{"formula": "Bi2Sr2CaCu2O8 (ceramic, Bi2212, approximate, sintered without oxygen annealing, cation nonstoichiometric)", "source": "experimental", "superconducting temperature [K]": 80}
{"formula": "YBa2Cu3O7 (Pmmm, orthorhombic, O2-annealed, oxygen-deficient (7-δ), approximate)", "source": "experimental", "superconducting temperature [K]": 90}
{"formula": "YBa2Cu3O7 (film, c-axis film on LaAlO3 or SrTiO3)", "source": "experimental", "superconducting temperature [K]": 90}
{"formula": "Nb (Im-3m, A2)", "source": "experimental", "superconducting temperature [K]": 9.25}
{"formula": "K3C60 (onset, approximate)", "source": "experimental", "superconducting temperature [K]": 20}
{"formula": "CaC6 (R-3m)", "source": "experimental", "superconducting temperature [K]": 11.5}
{"formula": "La0.1Ce0.3Pr0.3Nd0.1Sm0.2OBiS2 (LaOBiS2 type)", "source": "experimental", "superconducting temperature [K]": 3.7}
{"formula": "Pb (Fm-3m, fcc)", "source": "experimental", "superconducting temperature [K]": 7.201}